As measured, Al2Si2O5(OH)4 (at 589 nm, nacrite, single listed value) is found to have a refractive index of 1.56.